formula & method & nanoindentation hardness [GPa] \\
\hline
Ca10(PO4)6(OH)2 (P63/m, film, hydroxyapatite, RF-sputtered (002)-textured coating, Ca/P 1.75-1.79, on Ti blasted with 250-320 um grit, 2 mN load) & experiment & 12.23 \\
Si3N4 (ceramic, typical polycrystalline value, 298 K) & experiment & 24.9 \\
SiC (crystalline, approximate value) & experiment & 30 \\
Au (film, 1000 nm thick film on silicon, extrapolated to infinite depth) & experiment & 1.27 \\
Nd (polycrystal, raw polycrystalline metal) & experiment & 1.3 \\
Si ((100) face, (100) wafer, 298 K) & experiment & 12.9 \\
W0.601Ti0.067N0.298 (film, fcc W2N type, residual compressive stress 1.91 GPa) & experiment & 39 \\
SiO2 (amorphous, film, pulsed magnetron sputtered) & experiment & 8 \\
Ta (350.7 K) & experiment & 1.3 \\
Bi2Te2.7Se0.3 (polycrystal, ball-milled and hot-pressed) & experiment & 1.2 \\
C (film, diamond, epitaxial CVD film, heavily boron-doped (2.9 mass% B), single indentation at 156 nm depth) & experiment & 62.8 \\
C (amorphous, film, diamond-like carbon, sputtered at 500 C, 200 W, on Al) & experiment & 20.8 \\
TiN (film, patterned coating on silicon, 298 K) & experiment & 16.01 \\
Al2O3 (amorphous, film, ALD film on TiN/Si) & experiment & 11 \\
Cr (film, monolithic film) & experiment & 5 \\